Reported measurements

By experiment, one obtains for AgCuSe (eucairite, X-ray density from cell) a density of 7.9 g/cm³.
Measurements on Ag2Te (II, cubic, 523 K) yield a density of 8 g/cm³.
Measurements on Cu2Cl(OH)3 (Pnma, atacamite) yield a density of 3.8 g/cm³.
Measurements on W5Si3 (tetragonal) yield a density of 15 g/cm³.
Measurements on K10Zn4Ge4S17 (cubic) yield a density of 2.6 g/cm³.
By experiment, one obtains for PrB6 (cubic, theoretical density) a density of 4.8 g/cm³.
By experiment, one obtains for CeS2 (cubic) a density of 5.1 g/cm³.
Measurements on Be3Al2Si6O18 (beryl, natural Maxixe-type gem, contains Cs and traces of Fe, Mn) yield a density of 2.7 g/cm³.
Measurements on Na1.2K2.8(AlO2)4(SiO2)14(H2O)14.4 (zeolite T, hydrated zeolite) yield a density of 2.1 g/cm³.
By experiment, one obtains for GaAs (F-43m, zincblende, X-ray density from lattice constant, 300 K) a density of 5.3 g/cm³.
By experiment, one obtains for MoO3 (orthorhombic) a density of 4.7 g/cm³.
Measurements on Se yield a density of 4.8 g/cm³.
Measurements on PuF6 (298 K) yield a density of 5 g/cm³.
By experiment, one obtains for MnO(OH) (manganite, average specific gravity of natural samples) a density of 4.3 g/cm³.
By experiment, one obtains for BaS2O3(H2O) (Pbcn, X-ray density from cell) a density of 3.3 g/cm³.
Measurements on PbCrO4(Pb(OH)2) yield a density of 6.7 g/cm³.
By experiment, one obtains for ZnS (zincblende, wurtzite, 300 K) a density of 4.1 g/cm³.
Measurements on Mg2SiO4 (orthorhombic, 298 K) yield a density of 3.2 g/cm³.
Measurements on Rh yield a density of 12 g/cm³.
By experiment, one obtains for BaSO4 (Pnma, barite) a density of 4.5 g/cm³.
By experiment, one obtains for K2WO4(H2O)2 (monoclinic) a density of 3.1 g/cm³.
Measurements on UAsSe (P4/nmm, PbFCl type) yield a density of 9.8 g/cm³.
By experiment, one obtains for EuB6 (300 K) a density of 4.9 g/cm³.
Measurements on NaCN (cubic) yield a density of 1.6 g/cm³.
Measurements on NdP yield a density of 5.8 g/cm³.
By experiment, one obtains for Gd (298 K) a density of 7.9 g/cm³.
By experiment, one obtains for Na2HPO4 (nahpoite, X-ray density from cell) a density of 2.6 g/cm³.
Measurements on Pb27Al1.6Mn0.4(Si6O15)2(SO4)2O10(OH)24 (hexagonal, calculated from X-ray cell) yield a density of 6.4 g/cm³.
Measurements on NH4CuCl3 yield a density of 2.4 g/cm³.
Measurements on Ni3Pb2S2 (rhombohedral (shandite), calculated from X-ray cell) yield a density of 8.8 g/cm³.
By experiment, one obtains for NbTe2 a density of 7.6 g/cm³.
By experiment, one obtains for Cs4Sn5S12(H2O)2 (orthorhombic, calculated from lattice parameters) a density of 3.4 g/cm³.